composition, source, refractive index
"K2Mg(SO4)2(H2O)6 (at 656.3 nm, picromerite, greatest principal value)", measured, 1.4731
"As2S3 (amorphous, at 5000 nm)", measured, 2.386